Measured properties

## Gd (limiting value at 0 K; ultrasonic or calorimetric, not stated which)
Measured results
Debye temperature: 184 K

## RbI (low-temperature limit, near 0 K, calorimetric)
Measured results
Debye temperature: 103 K

## V3Si (Pm-3n, A15, approximate)
Measured results
Debye temperature: 420 K

## KI (Fm-3m, NaCl structure, elastic, 298 K)
Measured results
Debye temperature: 131 K